Experiment gives ZnS (F-43m, zincblende, 293 K) an elastic constant C11 of 103 GPa. Experiments find that Ag3SbS3 (pyrargyrite) has an elastic constant C11 of 53 GPa. Experiment gives AlN (P63mc, wurtzite) an elastic constant C11 of 410 GPa. Experiment gives InSb (200 K) an elastic constant C11 of 66 GPa. Experiment gives HgS (cubic) an elastic constant C11 of 81 GPa. Experiments find that Cu (298 K) has an elastic constant C11 of 170 GPa. Experiment gives KBr (473 K) an elastic constant C11 of 31 GPa. Experiment gives Na (adiabatic, 299 K) an elastic constant C11 of 7.4 GPa.